Q: What band gap has been measured for SiC (F-43m, 3C, indirect, 298 K)?
A: 2.4 eV.

Task: give the experimental result for In2S3 (film, β, tetragonal, spray deposited, O and Cl contaminants).
Answer: band gap 2.64 eV